Laboratory data

## Al6Si2O13 (mullite, 0% porosity, 673 K)
Lab-measured results
thermal conductivity: 4.6 W/(m K)

## Rb (solid state, 298 K)
Lab-measured results
thermal conductivity: 58.3 W/(m K)

## Rb (polycrystal, 173.2 K)
Lab-measured results
thermal conductivity: 59 W/(m K)

## Cu0.669Mn0.331 (332 K)
Lab-measured results
thermal conductivity: 13.4 W/(m K)

## V (1800 K)
Lab-measured results
thermal conductivity: 48 W/(m K)

## C (diamond, 273 K)
Lab-measured results
thermal conductivity: 2760 W/(m K)

## PbS (8e+17 carriers per cm³, n-type, 77 K)
Lab-measured results
thermal conductivity: 3.9 W/(m K)

## Sb (173 K)
Lab-measured results
thermal conductivity: 33 W/(m K)

## Al2O3 (ceramic, 99.1-99.6% pure, density 3.90-3.95 g/cm3)
Lab-measured results
thermal conductivity: 30 W/(m K)

## Ti0.16V0.1Ta0.74FeSb (half-Heusler, total, approximate, 975 K)
Lab-measured results
thermal conductivity: 2.9 W/(m K)

## Cd (99.995%, annealed, 100 K)
Lab-measured results
thermal conductivity: 110 W/(m K)

## TaB2 (473 K)
Lab-measured results
thermal conductivity: 13.8 W/(m K)

## ZrN (473 K)
Lab-measured results
thermal conductivity: 13.8 W/(m K)

## Pb0.5In0.5 (approximate, composition from weight percent, 273 K)
Lab-measured results
thermal conductivity: 20.2 W/(m K)

## NaCl (cubic, 300 K)
Lab-measured results
thermal conductivity: 6.5 W/(m K)

## Sn (tetragonal, 298 K)
Lab-measured results
thermal conductivity: 66.6 W/(m K)

## U (polycrystal, 573.2 K)
Lab-measured results
thermal conductivity: 33 W/(m K)

## SiO2 (amorphous, quartz glass)
Lab-measured results
thermal conductivity: 1.3 W/(m K)

## Si3N4 (ceramic, sintered, 1273 K)
Lab-measured results
thermal conductivity: 17 W/(m K)

## Al2O3 (ceramic, corrected to zero porosity, 373 K)
Lab-measured results
thermal conductivity: 30.26 W/(m K)

## BeO (beryllia, 298 K)
Lab-measured results
thermal conductivity: 260 W/(m K)

## Ag (80 K)
Lab-measured results
thermal conductivity: 470 W/(m K)

## SiO2 (low quartz (β-quartz in source's naming), in the basal plane, 343 K)
Lab-measured results
thermal conductivity: 5.41 W/(m K)

## Cu6Sn5 (296 K)
Lab-measured results
thermal conductivity: 34 W/(m K)